Experimental results

composition & method & density [kg/m³] \\
\hline
Mo (1200 K) & experiment & 10040 \\
HYSiO4 (P21/c, tombarthite) & experiment & 3510 \\
U (β, tetragonal, stable 668-774 C) & experiment & 18110 \\
Sb (800 K) & experiment & 6570 \\